Measured properties

Measurements on Ta yield a superconducting temperature of 4.2 K.

By experiment, one obtains for HgBa2CuO4 (Hg-1201, highest reported, nominal oxygen content) a superconducting temperature of 97 K.

Measurements on YB6 (flux-grown) yield a superconducting temperature of 5.8 K.

By experiment, one obtains for TmBa2Cu3O7 (Pmmm, 123, maximum Tc; O7-delta) a superconducting temperature of 90 K.

Measurements on FeTe0.8S0.2 (zero resistivity, as-prepared, granular, unspecified excess Fe) yield a superconducting temperature of 6.8 K.

By experiment, one obtains for Ti0.5Zr0.5 (quenched) a superconducting temperature of 2 K.

By experiment, one obtains for YBa2Cu3O6.88 (orthorhombic, onset) a superconducting temperature of 90 K.

Measurements on HgBa2Ca2Cu3O8 (Hg-1223, optimally doped, nominal oxygen content) yield a superconducting temperature of 134 K.